Values from experiment

By experiment, one obtains for CdS (Fm-3m, NaCl, to Pmmm or Cmcm (uncertain), on pressure increase, approximate, 298 K) a transition pressure of 50 GPa.